LiCu1.5Ge0.5 (Fd-3m, MgCu2 type, approximate composition) by measurement -> unit cell a = 7.06 Å
NbN0.75 (tetragonally distorted NaCl type, 42.9 at. % N, pseudo-cubic face-centred cell) by measurement -> unit cell a = 4.386 Å, c = 4.312 Å
BaFeO2.63 (cubic) by measurement -> unit cell a = 8.05 Å
Ca31Sn20 (I4/mcm, Pt20Pu31 type) by measurement -> unit cell a = 12.542 Å, c = 40 Å
PdH0.03 (fcc, alpha hydride) by measurement -> unit cell a = 3.894 Å
CuAl2 (Ω (face-centred orthorhombic), precipitate in Al alloy matrix) by measurement -> unit cell a = 4.96 Å, b = 8.59 Å, c = 8.48 Å
MgCaAl(PO4)2(OH)(H2O)4 (overite, orthorhombic) by measurement -> unit cell b = 18.78 Å
Ba(La0.5Pa0.5)O3 (Fm-3m, (NH4)3FeF6 type ordered perovskite) by measurement -> unit cell a = 8.885 Å